Laboratory data

Experiments find that SrS (at X, 2 K) has a smallest direct gap of 4.83 eV.

Experiments find that As2S3 (orpiment, light polarised E parallel to a, optical absorption, along a) has a smallest direct gap of 2.8 eV.

Experiment gives AgBr (exciton peak plus binding energy, optical absorption, 4.2 K) a smallest direct gap of 4.44 eV.

Experiments find that AlAs (film, electroreflectance, 300 K) has a smallest direct gap of 2.93 eV.

Experiment gives SnSe (film, electrodeposited, annealed at 200 C in air) a smallest direct gap of 1.05 eV.

Experiment gives SnSe (orthorhombic, 300 K) a smallest direct gap of 1.2 eV.

Experiments find that ZnGeP2 (reflectance spectra, 300 K) has a smallest direct gap of 2.34 eV.

Experiments find that C (diamond, E0' transition) has a smallest direct gap of 7.3 eV.